Measured properties

By experiment, one obtains for SiO2 (amorphous, elastic, 298 K) a Debye temperature of 498 K. By experiment, one obtains for Pt (from low-temperature heat capacity, calorimetric) a Debye temperature of 233 K. Measurements on Sr (from heat capacity at T near half the Debye temperature, calorimetric) yield a Debye temperature of 170 K. By experiment, one obtains for Cu (fit of heat capacity over whole temperature range, calorimetric) a Debye temperature of 315 K. By experiment, one obtains for Ag (calculated from compressibility, Poisson's ratio and density, elastic) a Debye temperature of 212 K. By experiment, one obtains for NaF a Debye temperature of 445 K. By experiment, one obtains for ZrN (calorimetric) a Debye temperature of 515 K. Measurements on Kr (solid, limit as T approaches 0 K) yield a Debye temperature of 72 K. By experiment, one obtains for Mo2BC (complex orthorhombic, nominal composition, calorimetric) a Debye temperature of 529 K. By experiment, one obtains for Ge (limit at 0 K, elastic) a Debye temperature of 374 K. By experiment, one obtains for XeF4 (solid, stated as somewhat uncertain) a Debye temperature of 122 K. Measurements on Cd (measured at about half the Debye temperature) yield a Debye temperature of 209 K. By experiment, one obtains for La (P63/mmc, α, A3') a Debye temperature of 151 K. By experiment, one obtains for Mg (elastic, 0 K) a Debye temperature of 387 K. By experiment, one obtains for Pb (Debye fit to heat capacity where Cv is about half the Dulong-Petit value, calorimetric) a Debye temperature of 88 K. Measurements on Ag (effective bulk value, high-energy LEED limit, diffraction) yield a Debye temperature of 225 K.